Values from experiment

composition & method & refractive index \\
\hline
SiO2 (film, visible range) & experiment & 1.45 \\
Ca4Al8Si16O48(H2O)16 (at 589 nm, laumontite, greatest principal value) & experiment & 1.519 \\
Rb2Mg(SO4)2(H2O)6 (at 431 nm, greatest principal value) & experiment & 1.4872 \\
BaFe2Si2O7 (P21/c, at 589 nm, andremeyerite, natural crystal, minor Mn and Mg, middle principal value) & experiment & 1.74 \\